Table 9. Band gap of some solids
Material	E_g (eV)
CsLa₂Ti₂NbO₁₀	3.85
cesium titanium(IV) bromide (Cs₂TiBr₆)	1.8
Cs₂MgSn₃Se₈	1.92
Cs₃Bi₂I₆Cl₃	2.07